Experimental results

NaCl (literature value) was studied experimentally, and its Young's modulus equals 37 GPa.

TiC (293 K) was studied experimentally, and its Young's modulus equals 460 GPa.

Ba (polycrystal, 298 K) was studied experimentally, and its Young's modulus equals 12.65 GPa.

Nb3Sn (Pm-3n, polycrystal, A15, doped with 0.4 at.% Zr, 300 K) was studied experimentally, and its Young's modulus equals 140 GPa.

Al6Si2O13 (ceramic, mullite, sintered, 3-10% porosity) was studied experimentally, and its Young's modulus equals 145 GPa.

As measured, Al2O3 (R-3c, ceramic, α, implant grade, >99.7% purity, 3.6 um grains) is found to have a Young's modulus of 400 GPa.

As measured, Pd (polycrystal, coarse-grained, 298 K) is found to have a Young's modulus of 121 GPa.

As measured, WC (ceramic, hot pressed, 298 K) is found to have a Young's modulus of 727 GPa.

As measured, Ag (fcc, along [100]) is found to have a Young's modulus of 44 GPa.

Zr (polycrystal, quasistatic, commercial heat-exchanger material, 525 K) was studied experimentally, and its Young's modulus equals 80 GPa.

As measured, Si3N4 (whiskers, along their axis) is found to have a Young's modulus of 380 GPa.

Ti3Al was studied experimentally, and its Young's modulus equals 144.7 GPa.

As measured, KBr is found to have a Young's modulus of 32.26 GPa.

Ta (polycrystal, 773 K) was studied experimentally, and its Young's modulus equals 174 GPa.

SiC (P63mc, 6H, isotropic aggregate average from single-crystal elastic constants, 298 K) was studied experimentally, and its Young's modulus equals 454.54 GPa.

As measured, W0.95Re0.05 (296 K) is found to have a Young's modulus of 405 GPa.

Cu (polycrystal, cold-rolled textured sheet, in sheet plane, along 90 deg to rolling direction) was studied experimentally, and its Young's modulus equals 138 GPa.

Ti3AlC2 (312 MAX phase) was studied experimentally, and its Young's modulus equals 297 GPa.

As measured, Ti (commercially pure, approximate) is found to have a Young's modulus of 116 GPa.

Al (bulk value, 298 K) was studied experimentally, and its Young's modulus equals 68.9 GPa.

As measured, CrN (film, vacuum-arc coating, 0.5 kV pulsed bias) is found to have a Young's modulus of 195 GPa.

As measured, Be (P63/mmc, α (Mg type, hcp)) is found to have a Young's modulus of 286 GPa.

As measured, Zr (P63/mmc, α) is found to have a Young's modulus of 94.14 GPa.

SiC (ceramic, commercial armour ceramic, density 3.15 g/cm3) was studied experimentally, and its Young's modulus equals 410 GPa.